Experimental results

[measured] Co21V2B6 (Fm-3m, Cr23C6 type (tau)): unit cell = a = 10.486 Å
[measured] YBa2Cu3O6.85 (orthorhombic): unit cell = a = 3.828 Å, b = 3.89 Å, c = 11.694 Å
[measured] SrFe12O19 (M-type hexagonal ferrite, 298 K): unit cell = a = 5.89 Å, c = 23.04 Å
[measured] Ba(Ni0.5Re0.5)O3 ((NH4)3FeF6 type): unit cell = a = 8.04 Å
[measured] Y2O3 (Ia-3, bixbyite, phase in directionally solidified NiO-Y2O3 eutectic): unit cell = a = 10.6 Å
[measured] Pr2PbS4 (cubic): unit cell = a = 8.651 Å
[measured] BeAl2O4 (chrysoberyl): unit cell = a = 5.49 Å, b = 9.42 Å, c = 4.43 Å
[measured] Ti5Si3 (D88): unit cell = a = 7.444 Å, c = 5.143 Å
[measured] Na2Ti2As2O (I4/mmm, powder, anti-K2NiF4 type, 280 K): unit cell = a = 4.079 Å, c = 15.316 Å
[measured] MoB2 (P6/mmm, C32, 75 at% B): unit cell = a = 3.026 Å, c = 3.12 Å
[measured] Al2O3 (R-3c, corundum): unit cell = a = 4.7 Å, c = 13 Å
[measured] Cs3Yb2Cl9 (R-3c, powder, Cs3Tl2Cl9 type): unit cell = a = 12.969 Å, c = 18.29 Å